Values from experiment

Cd was studied experimentally, and its longitudinal speed of sound equals 3.2 km/s.

As measured, U is found to have a longitudinal speed of sound of 3.45 km/s.

As measured, Ag (along [100], 293 K) is found to have a longitudinal speed of sound of 3.41 km/s.

Sn (298 K) was studied experimentally, and its longitudinal speed of sound equals 3.32 km/s.

As measured, Co2GeO4 (Fd-3m, polycrystal, spinel) is found to have a longitudinal speed of sound of 7.08 km/s.

Al0.42Cr1.58O3 (R-3c, polycrystal, α-corundum structure) was studied experimentally, and its longitudinal speed of sound equals 8.8 km/s.

As measured, C (Fd-3m, diamond, along [-1 4 4], 298 K) is found to have a longitudinal speed of sound of 17.53 km/s.

Sr(NO3)2 (cubic, along [100], 298 K) was studied experimentally, and its longitudinal speed of sound equals 3.98 km/s.

As measured, Zn (polycrystal, textured drawn bar, 75 deg from bar axis) is found to have a longitudinal speed of sound of 3.6 km/s.

Mo (cubic, 0 K) was studied experimentally, and its longitudinal speed of sound equals 6.552 km/s.

As measured, Mg2SiO4 (ringwoodite) is found to have a longitudinal speed of sound of 9.81 km/s.

As measured, LiCl (Fm-3m, rock salt, Hill average of single-crystal constants, 295 K) is found to have a longitudinal speed of sound of 5.273 km/s.

AlN was studied experimentally, and its longitudinal speed of sound equals 11.27 km/s.

MgF2 (along [001]) was studied experimentally, and its longitudinal speed of sound equals 8.01 km/s.

RbMnF3 (polycrystal, perovskite structure) was studied experimentally, and its longitudinal speed of sound equals 5.12 km/s.

As measured, TiN is found to have a longitudinal speed of sound of 9.4 km/s.

As measured, SiO2 (quartz, along c) is found to have a longitudinal speed of sound of 6.32 km/s.

As measured, NaCl (cubic, along [111], 298 K) is found to have a longitudinal speed of sound of 4.45 km/s.

As measured, LiI (Fm-3m, polycrystal, NaCl structure, derived from elastic constants and density, VRH average) is found to have a longitudinal speed of sound of 2.844 km/s.

As measured, CaCO3 (R-3c, calcite, average for zero-porosity isotropic aggregate) is found to have a longitudinal speed of sound of 6.53 km/s.

Y3Al5O12 (garnet, along [110], 298 K) was studied experimentally, and its longitudinal speed of sound equals 8.6016 km/s.

Mg2SiO4 (Pnma, polycrystal, α (olivine), 298 K) was studied experimentally, and its longitudinal speed of sound equals 8.53 km/s.

Cd (bulk (plate) velocity) was studied experimentally, and its longitudinal speed of sound equals 2.78 km/s.

As measured, MgSiO3 (perovskite, VRH aggregate from single-crystal moduli, 298 K) is found to have a longitudinal speed of sound of 10.94 km/s.

As measured, Li is found to have a longitudinal speed of sound of 6.033 km/s.

Nd3Ga5O12 (Ia-3d, garnet, Hill average of single-crystal elastic constants, 293 K) was studied experimentally, and its longitudinal speed of sound equals 6.487 km/s.

Si (anisotropic) was studied experimentally, and its longitudinal speed of sound equals 9 km/s.

MgO (Fm-3m, rock salt, Hill average of single-crystal elastic constants, 298 K) was studied experimentally, and its longitudinal speed of sound equals 9.699 km/s.

CaSnO3 (polycrystal, orthorhombic) was studied experimentally, and its longitudinal speed of sound equals 6.97 km/s.

GaAs (along [100]) was studied experimentally, and its longitudinal speed of sound equals 4.73 km/s.

Sn (isotropic solid, 293 K) was studied experimentally, and its longitudinal speed of sound equals 3.32 km/s.

As measured, Mg3Al2(SiO4)3 (pyrope garnet, 298 K) is found to have a longitudinal speed of sound of 9.12 km/s.